For Y3Co, the band gap is zero.

The valence and conduction bands of CoGeTe are separated by 0.6 eV.